By experiment, one obtains for FeCO3 (siderite, 298.15 K) a formation enthalpy of -752 kJ/mol.
Measurements on Ag2S (rhombic, 298 K) yield a formation enthalpy of -32 kJ/mol.
Measurements on TeO2 (298 K) yield a formation enthalpy of -321 kJ/mol.
By experiment, one obtains for CdO (cubic, 293 K) a formation enthalpy of -254.6 kJ/mol.
Measurements on FeS2 (marcasite, 298 K) yield a formation enthalpy of -167.4 kJ/mol.
By experiment, one obtains for FeAs2 (orthorhombic) a formation enthalpy of -44 kJ/mol.
By experiment, one obtains for LuI3 (298 K) a formation enthalpy of -556 kJ/mol.
By experiment, one obtains for CaO (cubic, 298 K) a formation enthalpy of -634.9 kJ/mol.
Measurements on WCl6 yield a formation enthalpy of -603.2 kJ/mol.
By experiment, one obtains for NbC (cubic, 298 K) a formation enthalpy of -138.1 kJ/mol.
Measurements on CuCl (cubic) yield a formation enthalpy of -136 kJ/mol.
Measurements on AlP (F-43m, zincblende, 298 K) yield a formation enthalpy of -166.5 kJ/mol.
Measurements on VOCl2 (298 K) yield a formation enthalpy of -703 kJ/mol.
Measurements on KMg3AlSi3O10(OH)2 (phlogopite, recalculated with revised brucite enthalpy and heat capacity) yield a formation enthalpy of -6203.9 kJ/mol.
By experiment, one obtains for Ge3N4 a formation enthalpy of -63 kJ/mol.
By experiment, one obtains for ZnS (F-43m, zincblende, 298 K) a formation enthalpy of -205 kJ/mol.
By experiment, one obtains for Cr2O3 (298 K) a formation enthalpy of -1117 kJ/mol.
Measurements on Ta5Si3 (298 K) yield a formation enthalpy of -334.7 kJ/mol.
By experiment, one obtains for ZrB2 (P6/mmm) a formation enthalpy of -308.78 kJ/mol.
By experiment, one obtains for AgBr (298 K) a formation enthalpy of -99 kJ/mol.
By experiment, one obtains for Sn(OH)4 (precipitated, 298 K) a formation enthalpy of -1110 kJ/mol.
Measurements on GeO2 (cII (low-temperature form), 298.15 K) yield a formation enthalpy of -580.2 kJ/mol.
Measurements on Cu2O (cubic, 298 K) yield a formation enthalpy of -173.2 kJ/mol.
By experiment, one obtains for Cs2TiBr6 a formation enthalpy of -1553 kJ/mol.